Measured properties

Experiments find that In2Se3 has a static permittivity of 16.68.
Experiment gives Ge3N4 (amorphous, film, CVD film) a static permittivity of 8.
Experiment gives Al2O3 (at 1 MHz) a static permittivity of 8.5.
Experiment gives Ba0.7Sr0.3TiO3 (film, 200 nm thick film, Pt electrodes) a static permittivity of 300.
Experiment gives ZnS (P63mc, wurtzite, low frequency) a static permittivity of 9.6.
Experiment gives Al2O3 (ceramic, alumina, at 100 MHz) a static permittivity of 9.8.
Experiment gives Al2O3 (sapphire, in the basal plane) a static permittivity of 9.39.
Experiment gives KNbO3 (clamped, along a, 298 K) a static permittivity of 37.
Experiments find that ZrO2 (approximate, low frequency) has a static permittivity of 20.
Experiment gives NaClO3 (at 1 kHz, 298 K) a static permittivity of 5.28.
Experiment gives TiO2 (P42/mnm, rutile, at 10 GHz) a static permittivity of 88.8.
Experiment gives RbHSO4 (eps11, at 100 kHz, along a, 298 K) a static permittivity of 7.
Experiments find that LiF (at lowest measured infrared frequency) has a static permittivity of 9.04.
Experiments find that Pb0.4Ca0.6Mg0.3333Nb0.6667O3 (ceramic, at 3.1 GHz) has a static permittivity of 73.
Experiment gives CsBr (Pm-3m, CsCl type) a static permittivity of 6.51.
Experiment gives Ba2NaNb5O15 (orthorhombic, unclamped, along b) a static permittivity of 247.
Experiment gives NaBi(MoO4)2 (scheelite type, along a) a static permittivity of 37.
Experiments find that S (3 to 10 GHz, 293 K) has a static permittivity of 3.4.
Experiments find that La4SmCrTi3O15 (ceramic, at 4.7 GHz) has a static permittivity of 34.5.
Experiment gives BaTiO3 (ceramic, perovskite, at 10 kHz, 94-96% dense, 3 um grains, 298 K) a static permittivity of 2018.
Experiment gives KCl a static permittivity of 4.76.
Experiment gives Ag3AsS3 (proustite, clamped, at 20 MHz, along a, 298 K) a static permittivity of 14.5.
Experiments find that CdS (P63mc, wurtzite, from infrared reflectivity analysis, along c) has a static permittivity of 8.9.
Experiment gives Mg3Si2O5(OH)4 (serpentine) a static permittivity of 10.
Experiment gives LiNbO3 (film, polycrystalline film, ion-beam sputtered on Si) a static permittivity of 29.
Experiments find that ZnO (hexagonal 6mm, unclamped (constant stress), in the basal plane) has a static permittivity of 9.16.
Experiments find that ZnS (F-43m, sphalerite, at 10^12 Hz) has a static permittivity of 8.3.
Experiment gives CaZrO3 (at microwave frequency) a static permittivity of 30.
Experiments find that Bi0.47Na0.47Ba0.06TiO3 (ceramic, at 1 kHz, 298 K) has a static permittivity of 763.
Experiment gives Ag3AsS3 (R3c, proustite, constant stress, in the basal plane) a static permittivity of 21.5.
Experiment gives Al2O3 (ceramic, 99.6% pure, 3.88 g/cm3, at 1 MHz) a static permittivity of 9.9.
Experiment gives Al2O3 (ceramic, approximate, dense substrate) a static permittivity of 10.